{"formula": "Al2O3 (ceramic, 99% Al2O3 ceramic, bulk density 3.90 g/cm3, 298 K)", "source": "lab-measured", "thermal conductivity [W/(cm K)]": 0.314}
{"formula": "Si (typical value, high-purity specimen, 100 K)", "source": "lab-measured", "thermal conductivity [W/(cm K)]": 8.84}
{"formula": "ZnTe (cubic, 300 K)", "source": "lab-measured", "thermal conductivity [W/(cm K)]": 0.18}
{"formula": "UN (polycrystal, dense, stoichiometric, arc-melted, 323.2 K)", "source": "lab-measured", "thermal conductivity [W/(cm K)]": 0.167}